Values from experiment

| formula | density [g/cm³], measured |
|---|---|
| Mn (293 K) | 7.45 |
| PbSO4 (Pnma, anglesite) | 6.29 |
| Al2O3 (hexagonal, theoretical density, 298 K) | 3.98 |
| NaNO3 (R-3c, nitratine, calcite structure, calculated from X-ray cell) | 2.26 |
| Hf (printed as specific gravity) | 13.31 |
| K2FeCl4(H2O)2 (douglasite) | 2.16 |
| CaSiO3 (Pm-3m, cubic perovskite, high-pressure phase, zero-pressure value from Birch-Murnaghan fit) | 4.258 |
| Cs2PtCl6 (Fm-3m, cubic I1_1) | 4.197 |